Task: give the experimental result for Mn2(SO4)3 (powder, printed as specific gravity).
Answer: density 3.24 g/cm³

Q: What density has been measured for PbSe (673 K)?
A: 7.9 g/cm³.

Task: give the experimental result for CaB2O(OH)6(H2O)2 (P-1, pentahydroborite, measured specific gravity).
Answer: density 2.03 g/cm³

Q: What density has been measured for Mn13SbSi2O24 (P31m, långbanite, X-ray density)?
A: 4.946 g/cm³.

Task: give the experimental result for Cu3Ag2Pb3Bi7S16 (berryite, calculated from X-ray cell).
Answer: density 6.899 g/cm³

Q: What density has been measured for Cu0.8305Mn0.1695 (290 K)?
A: 8.3183 g/cm³.

Task: give the experimental result for Se (steel gray, listed as specific gravity, 298 K).
Answer: density 4.8 g/cm³

Q: What density has been measured for V5Si3 (P63/mcm, hexagonal, Mn5Si3 type, phase marked (C) in the table)?
A: 5.27 g/cm³.

Task: give the experimental result for MgFe2O4 (Fd-3m, spinel, calculated from cell).
Answer: density 4.51 g/cm³

Task: give the experimental result for Cu3VS4 (sulvanite).
Answer: density 4 g/cm³

Task: give the experimental result for Pt (Fm-3m, fcc, calculated from cell).
Answer: density 21.472 g/cm³

Q: What density has been measured for CaAl2Si2O8 (anorthite, natural mineral, given as specific gravity)?
A: 2.76 g/cm³.

Q: What density has been measured for Zr(SO4)2(H2O)4 (Fddd, zircosulfate, orthorhombic, synthetic)?
A: 2.83 g/cm³.

Q: What density has been measured for Pr (Im-3m, bcc, 1094 K)?
A: 6.65 g/cm³.

Task: give the experimental result for KF (Fm-3m, carobbiite, halite group).
Answer: density 2.52 g/cm³

Task: give the experimental result for GaSb (953 K).
Answer: density 5.599 g/cm³